Laboratory data

According to lab measurements, ThSi2 (I41/amd, α, ThSi2 type) has a unit cell of a = 4.126 Å, c = 14.346 Å.
According to lab measurements, PdSb (P63/mmc, sudburyite) has a unit cell of a = 4.079 Å, c = 5.587 Å.